formula	Curie temperature (experimental) [K]
La0.7Ca0.1Pb0.2MnO3	310
Ce0.8Nd0.2Al2 (in a field of 19 kOe)	12
La0.67Ba0.22Sr0.11MnO3	343
EuB6	12